Experimental results

formula, source, refractive index
"Na2Fe5Si8O22(OH)2 (C2/m, at 589 nm, riebeckite, middle principal value)", experimental, 1.712
"Mn3O4 (at 589 nm, hausmannite, greatest principal value)", experimental, 2.46
"Zn3(PO4)2(H2O)4 (P-1, at 589 nm, parahopeite, least principal value)", experimental, 1.614
"H2O (at 760 nm, ice, in the basal plane)", experimental, 1.3049